Measured properties

In the laboratory, BaCl2(H2O)2 (listed as specific gravity) shows a density of 3.097 g/cm³.
In the laboratory, Rh2O3 (rhombohedral) shows a density of 8.2 g/cm³.